Values from experiment

MgO (1300 K) by measurement -> elastic constant C11 237.2 GPa
Cd (hexagonal, 298 K) by measurement -> elastic constant C11 109.21 GPa
Pb (Fm-3m, fcc) by measurement -> elastic constant C11 48 GPa
Te (295 K) by measurement -> elastic constant C11 32.7 GPa
W (cubic, 293 K) by measurement -> elastic constant C11 501 GPa
Al2MgO4 (Fd-3m, spinel) by measurement -> elastic constant C11 279 GPa
Co (hexagonal, adiabatic) by measurement -> elastic constant C11 307.1 GPa
CeB6 (Pm-3m, CsCl-type) by measurement -> elastic constant C11 473 GPa
Cr (adiabatic, 298 K) by measurement -> elastic constant C11 350 GPa
Tl (hexagonal, 298 K) by measurement -> elastic constant C11 41.9 GPa
MgSiO3 (enstatite (orthorhombic pyroxene), 298 K) by measurement -> elastic constant C11 224.7 GPa
Cu (fcc) by measurement -> elastic constant C11 170 GPa
Ag0.984Al0.016 (294 K) by measurement -> elastic constant C11 128.07 GPa
Al2O3 (R-3c, corundum, 1200 K) by measurement -> elastic constant C11 457.3 GPa
Cd (P63/mmc, hcp, 298 K) by measurement -> elastic constant C11 110 GPa
NaCl (rocksalt, adiabatic) by measurement -> elastic constant C11 46.9 GPa
Be3Al2(SiO3)6 (beryl) by measurement -> elastic constant C11 297.1 GPa
Al2O3 (R-3c, 300 K) by measurement -> elastic constant C11 496.8 GPa
VN (film, cubic, epitaxial (001) film on MgO) by measurement -> elastic constant C11 533 GPa
Ge (diamond) by measurement -> elastic constant C11 129.2 GPa
MgO (polycrystal, derived from aggregate sound velocities and bulk modulus) by measurement -> elastic constant C11 299.3 GPa
Sb (trigonal, 298 K) by measurement -> elastic constant C11 101 GPa
Ni (293 K) by measurement -> elastic constant C11 246.5 GPa
KCl by measurement -> elastic constant C11 38.8 GPa